Reported measurements

formula	formation enthalpy (lab-measured) [kcal/mol]
SiC (α hexagonal, 298 K)	-15
Zn(N3)2 (298.15 K)	52